Measured properties

composition & method & indentation hardness [GPa] \\
\hline
ZrC0.98 (Fm-3m, NaCl type) & experiment & 25 \\